Reported measurements

Researchers measured SiO2 (β2-tridymite (high), high-temperature phase) and found that its density is 2.22 g/cm³.
When Na2Co(SCN)4(H2O)8 (P42/n, julienite, synthetic) is measured, the density is 1.648 g/cm³.
When Ba2Al4Si6O20(H2O)8 (P222, edingtonite) is measured, the density is 2.75 g/cm³.
When PtCl4(H2O)5 (monoclinic) is measured, the density is 2.43 g/cm³.
Researchers measured PbCuAsS3 (Pmmn, seligmanite, calculated from unit cell) and found that its density is 5.43 g/cm³.
Researchers measured Li15Si4 (I-43d) and found that its density is 1.179 g/cm³.
Researchers measured CuCr2O7(H2O)2 (triclinic, 291 K) and found that its density is 2.286 g/cm³.
Researchers measured Sn3P4S13 (orthorhombic, calculated from lattice parameters) and found that its density is 3.24 g/cm³.
Researchers measured PbMoO4 (wulfenite) and found that its density is 6.78 g/cm³.
When CsBa2I5 (Eu- or Yb-doped) is measured, the density is 4.9 g/cm³.
When Ti(HPO4)2(H2O) (α) is measured, the density is 2.61 g/cm³.
Researchers measured SrZrO3 (orthorhombic-II perovskite, theoretical density, 1033 K) and found that its density is 5.37 g/cm³.
Researchers measured Se (red, 298 K) and found that its density is 4.48 g/cm³.
Researchers measured La (hexagonal close packed, 293 K) and found that its density is 6.194 g/cm³.
Researchers measured H2O (R-3, ice II, 110 K) and found that its density is 1.18 g/cm³.
When ZnGa2Te4 (defect chalcopyrite structure uncertain) is measured, the density is 5.67 g/cm³.
When Ga2Te5 is measured, the density is 5.85 g/cm³.
Researchers measured TaSi2 (hexagonal) and found that its density is 9.08 g/cm³.
When U2N3 (bcc) is measured, the density is 11.24 g/cm³.
When LiGd3GeS7 (hexagonal, calculated from X-ray cell) is measured, the density is 5.274 g/cm³.
Researchers measured Li2MgGeSe4 (orthorhombic, calculated from X-ray cell, 153 K) and found that its density is 3.686 g/cm³.
Researchers measured Y2O3 (108 K) and found that its density is 5.061 g/cm³.
When NaSm3SiS7 (hexagonal, calculated from X-ray cell) is measured, the density is 4.935 g/cm³.
Researchers measured K2CoF4 (I4/mmm) and found that its density is 3.22 g/cm³.